Laboratory data

compound, source, Young's modulus [GPa]
Cu (bulk), lab-measured, 124